Values from experiment

Q: What elastic constant C66 has been measured for Mg0.8Fe0.2SiO3 (orthorhombic pyroxene, 298 K)?
A: 78.1 GPa.